- Nd0.1Gd0.9Al3(BO3)4 (at 404.7 nm, in the basal plane): refractive index (experimental) 1.8
- KH (at 589 nm, 298 K): refractive index (experimental) 1.5
- GaSb (zincblende, at photon energy near the band gap, 300 K): refractive index (experimental) 3.8
- HgS (cinnabar, least principal value): refractive index (experimental) 2.9
- GaP (at photon energy near the band gap, 300 K): refractive index (experimental) 3.5
- Sb2O3 (amorphous, at 587.1 nm): refractive index (experimental) 2.1
- (NH4)2Mg(SO4)2(H2O)6 (at 589 nm, boussingaultite, greatest principal value): refractive index (experimental) 1.5
- As2S3 (amorphous, at 10000 nm, glass): refractive index (experimental) 2.4
- GaAs (at 546.1 nm): refractive index (experimental) 3.9
- CaSO4(H2O)2 (C2/c, at 589 nm, gypsum, fine-grained natural sample, least principal value): refractive index (experimental) 1.5
- Rb3ZrF7 (at 589 nm): refractive index (experimental) 1.4
- AgGaSe2 (at 1064 nm, in the basal plane, 298 K): refractive index (experimental) 2.7
- K3Na(SO4)2 (at 589 nm, glaserite, in the basal plane): refractive index (experimental) 1.5
- Mg4.57Mn2.29Zn1.14(SO4)(OH)14(H2O)4 (at 589 nm, mooreite, least principal value): refractive index (experimental) 1.5
- LiNaB2F6 (at 589 nm, middle principal value): refractive index (experimental) 1.3
- (NH4)4UF8 (at 589 nm, greatest principal value): refractive index (experimental) 1.5
- Ca0.75Na0.25Al1.75Si2.25O8 (at 589 nm, bytownite, triclinic, middle principal value): refractive index (experimental) 1.6
- Y2O3 (ceramic, at 656.3 nm): refractive index (experimental) 1.9
- Fe3Al4(PO4)4(OH)6(H2O)2 (at 589 nm, gormanite, least principal value): refractive index (experimental) 1.6
- AsI3 (at 589 nm, in the basal plane): refractive index (experimental) 2.6
- Ba0.05Sr0.95TiO3 (film, average over 1450-1580 nm, 298 K): refractive index (experimental) 2
- C (at 11.3 nm): refractive index (experimental) 0.98
- CoSO4(H2O)6 (at 589 nm, in the basal plane): refractive index (experimental) 1.5
- HgGa2S4 (at 549.5 nm, along c, 298 K): refractive index (experimental) 2.6
- KH2PO4 (wavelength within 546-633 nm, in the basal plane): refractive index (experimental) 1.5
- AgGaSe2 (I-42d, at 10600 nm, chalcopyrite, in the basal plane): refractive index (experimental) 2.6
- HgS (at 589 nm, rhombohedral, along c, 298 K): refractive index (experimental) 3.3
- K2SO4 (at 589 nm, orthorhombic, greatest principal value, 298 K): refractive index (experimental) 1.5
- Ca2SiO4 (belite, clinker mineral, α or β form, greatest principal value): refractive index (experimental) 1.7
- ZnSe (at 750 nm, cubic): refractive index (experimental) 2.5
- AgBr (at 700 nm): refractive index (experimental) 2.2
- Sr2SiO4 (at 656.3 nm, middle principal value): refractive index (experimental) 1.7